BaFe2Si2O7 (at 589 nm, andremeyerite, least principal value) | measured | refractive index 1.74
CaMg(H2O)4Fe(OH)(PO4)2 (Pcca, at 589 nm, segelerite, middle principal value) | measured | refractive index 1.635
Al7O3(BO3)(SiO4)3 (at 589 nm, dumortierite, single listed index) | measured | refractive index 1.69
Fe(SO4)(OH)(H2O)3 (at 589 nm, amarantite, middle principal value) | measured | refractive index 1.598
CoGa2O4 (Fd-3m, at 600 nm, spinel) | measured | refractive index 1.999
KCl (at 500 nm) | measured | refractive index 1.496
H2O (at 589 nm, ice I, along c) | measured | refractive index 1.3105
Mg2SiO4 (Pnma, at 1140 nm, forsterite, least principal value) | measured | refractive index 1.636
Ca0.35Mg1.65Si2O6 (at 589 nm, clinopyroxene, least principal value) | measured | refractive index 1.653
ZnGeP2 (I-42d, at 10600 nm, chalcopyrite, in the basal plane) | measured | refractive index 3.07
Mo (at 13 nm) | measured | refractive index 0.921
RbF (Fm-3m, at 656 nm, rock-salt) | measured | refractive index 1.394
SrSO4 (at 431 nm, celestine, least principal value, 291 K) | measured | refractive index 1.6322
BaSnO3 (at 355 nm, melt-grown) | measured | refractive index 2.35
Cu2(AsO4)(OH) (at 589 nm, olivenite, natural, Tintic, least principal value) | measured | refractive index 1.772
ZnSiN2 (film, at 676.4 nm, TE max guided mode, assumed to be n_z, along c) | measured | refractive index 2.205
Al2O3 (R-3c, corundum, along c) | measured | refractive index 1.755
Cu(UO2)2(AsO4)2(H2O)8 (at 589 nm, least principal value) | measured | refractive index 1.629
Li (at 2296 nm) | measured | refractive index 0.661
CaMg0.977Ti0.023Al0.046Si1.954O6 (at 589 nm, clinopyroxene, least principal value) | measured | refractive index 1.669
Pb3MnH(AsO3)3 (at 589 nm, trigonite) | measured | refractive index 2.1
CsI (at 4000 nm) | measured | refractive index 1.75
Cu(UO2)2(PO4)2(H2O)8 (P4/n, at 589 nm, metatorbernite, approximate, in the basal plane) | measured | refractive index 1.626
BaTiO3 (at 600 nm, along c) | measured | refractive index 2.38